Values from experiment

formula, source, cohesive energy [kcal/mol]
"Ca (heat of sublimation at 0 K, 0 K)", experimental, 45.5
"B (enthalpy of atomisation at 298.15 K, 298.15 K)", experimental, 135.22
Ni (heat of sublimation of the metal), experimental, 103
"Pb (enthalpy of atomization at 298 K, 298 K)", experimental, 46.62
"W (enthalpy of formation of gaseous atoms, 298 K)", experimental, 200
Li (bcc), experimental, 36.4
"Am (enthalpy of vaporization of the solid at 298 K, 298 K)", experimental, 67.9
K (enthalpy of sublimation), experimental, 19.8